Bandgap
- NaBa4Ge3S10Cl: 3.49 eV
- La5Ge3: 0 eV